## Nb3SBr7 (P3m1, within Nb3 cluster, for Nb-Nb)
Experimental results
bond length: 2.896 Å

## Ti5Ga4 (P63/mcm, Ga4Ti5 type (hP18), for Ga-Ti)
Experimental results
bond length: 2.656 Å

## Nd2Zr3(MoO4)9 (average, first Mo-O polyhedron, for Mo-O)
Experimental results
bond length: 1.759 Å

## KCrF3 (I4/mcm, powder, tetragonal perovskite, shortest of three Jahn-Teller distorted Cr-F bonds, for Cr-F, in the basal plane, 298 K)
Experimental results
bond length: 1.986 Å

## Mn2P2O7 (mean over PO4 tetrahedron, split-atom refinement, for P-O)
Experimental results
bond length: 1.536 Å

## Pu (δ (fcc), for Pu-Pu)
Experimental results
bond length: 3.28 Å

## Na2Pd(CN)4(H2O)3 (ion 2, C4-N4, uncorrected for thermal motion, for C-N)
Experimental results
bond length: 1.145 Å

## Sr2Al2B2O8 (average over the Sr coordination shell, for Sr-O)
Experimental results
bond length: 2.675 Å